Experimental results

Q: What bulk plasmon energy has been measured for SiO2?
A: 23 eV.

Q: What bulk plasmon energy has been measured for Ti2GeC?
A: 20.6 eV.

Q: What bulk plasmon energy has been measured for SiO2 (amorphous, film, thermally grown, 500 eV primary beam, second-derivative spectrum)?
A: 22.3 eV.

Task: give the experimental result for C60 (fullerene solid, pi+sigma plasmon).
Answer: bulk plasmon energy 26.4 eV